Measured properties

## Fe
Lab-measured results
plasma energy: 4.1 eV